composition & method & activation energy of diffusion [kJ/mol] \\
\hline
Fe0.9Pd0.1 (polycrystal, for Pd, 1373 to 1523 K) & experiment & 278.8 \\
Ge (for Li) & experiment & 49.3 \\
Zn (for Cd, along c, 498 to 689 K) & experiment & 86 \\
Ca (Im-3m, bcc, for Fe, 773 to 1073 K) & experiment & 125 \\
Si (for Sb) & experiment & 383 \\
Ag0.0384TaS2 (apparent (chemical) diffusion, intercalated Ag, for Ag, 321 to 365 K) & experiment & 48.2 \\
GaAs (for Au, 860 to 1330 K) & experiment & 106 \\
Ti (α, chemical diffusion, for Mo, 873 to 1073 K) & experiment & 119 \\